Measured properties

| compound | unit cell, experimental |
|---|---|
| Al2O3 (Fd-3m, γ) | a = 7.92 Å |
| UAl3 (Pm-3m, AuCu3 type, vapor-phase reaction product, 298 K) | a = 4.26 Å |
| Gd3Fe28.4V0.6H6.9 (powder) | a = 10.72 Å, b = 8.59 Å, c = 9.77 Å |
| Ca8Ce21(CO3)29F21 (B13S8) | a = 7.06 Å |
| Ti2Be17 (R-3m, α, Nb2Be17 type) | c = 10.74 Å |
| ThIn3 (Pm-3m, powder, L12, 298 K) | a = 4.7 Å |
| Mn2Hg5 (Mn2Hg5 type) | a = 9.76 Å, c = 3 Å |
| Th3Si2 (P4/mbm, U3Si2 type) | a = 7.84 Å, c = 4.17 Å |
| La0.85Sr0.15Ga0.9Mg0.1O3 (orthorhombic) | a = 5.53 Å, b = 5.51 Å, c = 7.78 Å |
| U4Mn5Si3 (P63/mmc, MgZn2 type) | a = 5.17 Å, c = 7.91 Å |
| HfN (cubic, 298 K) | a = 4.53 Å |
| TiN (film, from (200) reflection, sputtered at -40 V bias, strained film) | a = 4.26 Å |
| FeS (P4/nmm, mackinawite) | a = 3.68 Å |
| K2Hg3Ge2S8 (α, orthorhombic) | c = 8.29 Å |
| Cu (powder, 99.7% pure, not corrected for refraction, 40 K) | a = 3.6 Å |
| TiCr2 (Fd-3m, C15) | a = 6.94 Å |
| Fe3V3C (Fd-3m, η carbide, Fe3W3C type) | a = 10.9 Å |
| Ca0.02Mg0.22Zn0.76CO3 (R-3c, smithsonite (calcite type), natural crystal, approximate composition) | c = 14.99 Å |
| CaFFeAs (P4/nmm, tetragonal) | a = 3.88 Å, c = 8.6 Å |
| PbAl3(AsO4)(SO4)(OH)6 (hidalgoite, rhombohedral, hexagonal setting) | a = 7.04 Å, c = 16.99 Å |
| Nb2Co4O9 (P-3c1, Nb2Mn4O9 type) | a = 5.18 Å, c = 14.17 Å |
| Ag2HgSnS4 (wurtzite-stannite) | b = 7.03 Å |
| Ag0.926Cr0.926Sn1.074S4 (cubic) | a = 10.44 Å |
| Cu2SnFe | a = 2.73 Å, c = 4.34 Å |